Task: give the experimental result for Na0.62WO3 (P4/mbm, tetragonal perovskite C4/mmb, singly tilted, to doubly tilted tetragonal I4/mmm, reversible).
Answer: transition pressure 1.8 GPa

Q: What transition pressure has been measured for TlS (I4/mcm, TlSe type, onset of instability of phase I, which persists metastably above)?
A: 5 GPa.

Task: give the experimental result for Sb2O3 (Fd-3m, cubic Sb4O6, first-order transition, Ne medium).
Answer: transition pressure 25 GPa

Q: What transition pressure has been measured for SiO2 (P42/mnm, stishovite, to CaCl2-type structure, second-order, approximate)?
A: 50 GPa.

Q: What transition pressure has been measured for LaBi (face-centered cubic, to primitive tetragonal)?
A: 11 GPa.

Q: What transition pressure has been measured for KHSO4 (III, to II, 405.8 K)?
A: 0.1961 GPa.

Task: give the experimental result for FeS (Pnma, MnP type, to monoclinic structure (P2_1/a), 298 K).
Answer: transition pressure 6.5 GPa

Q: What transition pressure has been measured for C60 (monomeric C60, to dimerized C60, approximate, 298 K)?
A: 3.2 GPa.

Q: What transition pressure has been measured for Fe7S8 (pyrrhotite, ferrimagnetic to paramagnetic, hydrostatic, approximate)?
A: 2.8 GPa.

Q: What transition pressure has been measured for Bi (first of three listed transitions, pressure calibration point)?
A: 2.55 GPa.

Task: give the experimental result for CaB2(SiO4)2 (Pnma, danburite, to danburite-II with five-coordinated Si, approximate, on compression).
Answer: transition pressure 23 GPa

Task: give the experimental result for Xe (complex hcp intermediate, to hcp, approximate value).
Answer: transition pressure 75 GPa

Q: What transition pressure has been measured for Pm (c (cubic close-packed), to hR24)?
A: 18 GPa.

Task: give the experimental result for GaN (P63mc, wurtzite, to rock-salt).
Answer: transition pressure 52.2 GPa

Task: give the experimental result for ZnTe (powder, high-pressure phase I, to high-pressure phase II, on compression, midpoint of resistance drop, 298 K).
Answer: transition pressure 12 GPa

Task: give the experimental result for Ba (upper transition, not from the ambient phase, 298 K).
Answer: transition pressure 12.3 GPa